For HgGaInS4, the energy gap is about 2.41 eV. The energy gap of Hg2GeSe4 is about 1.17 eV. HgMg has an energy gap of 0 eV. It is a metal. HgS possesses an energy gap of around 2.0 eV. Cd2Hg2Br2S2 possesses an energy gap of about 2.41 eV. CsHgGdSe3 is known to have an energy gap of 2.54 eV.